Experimental results

When CaMn2O4 (at 650 nm, marokite, minimum of anisotropic reflectance, polished section) is measured, the reflectance is 15.5 %.
When Bi (R-3m, at 640 nm, R1, lower of two polarisations) is measured, the reflectance is 67.7 %.
When Cu (film, at 750 nm, freshly evaporated mirror coating) is measured, the reflectance is 97.9 %.
Researchers measured Fe (at 12398 nm) and found that its reflectance is 97.8 %.
Researchers measured AgFe2S3 (Cmce, at 420 nm, sternbergite, R1, lower reflectance of anisotropic section) and found that its reflectance is 27.2 %.
Researchers measured Al (at 830 nm) and found that its reflectance is 87 %.
Researchers measured Pb5Sb4S11 (at 472 nm, boulangerite, monoclinic, polarised perpendicular to c (Rg), in the basal plane) and found that its reflectance is 39.8 %.
Researchers measured Hg3(CO3)(OH)(H2O)2 (Pbca, at 580 nm, peterbaylissite, R2, higher-reflectance polarisation) and found that its reflectance is 11.5 %.
Researchers measured Pt (film, at 400 nm, freshly evaporated mirror coating, 293 K) and found that its reflectance is 59 %.
Researchers measured NiS2 (Pa-3, at 400 nm, vaesite) and found that its reflectance is 35 %.
When SiC (at 546 nm) is measured, the reflectance is 20.9 %.
When FeAs2 (at 600 nm, löllingite, maximum) is measured, the reflectance is 54 %.